Reported measurements

## VOCl (FeOCl type)
Experimental results
unit cell: a = 3.77 Å, b = 7.93 Å, c = 3.29 Å

## AgFe2S3 (argentopyrite, orthorhombic)
Experimental results
unit cell: a = 6.64 Å, b = 11.47 Å, c = 6.45 Å

## GdFe11Ti (I4/mmm, ThMn12 type)
Experimental results
unit cell: a = 8.5 Å, c = 4.77 Å

## ZnTm2S4 (olivine type)
Experimental results
unit cell: a = 13.301 Å

## La0.66Sr0.33MnO3 (film, pseudocubic perovskite, in-plane, 500 A epitaxial film under tensile strain on BaTiO3(001), pseudocubic cell, 298 K)
Experimental results
unit cell: a = 3.942 Å

## Cu2CdSiS4 (low-temperature, orthorhombic)
Experimental results
unit cell: a = 7.598 Å

## SnTe (Fm-3m, β, cubic)
Experimental results
unit cell: a = 6.29 Å

## Bi2O3 (γ (cubic))
Experimental results
unit cell: a = 10.184 Å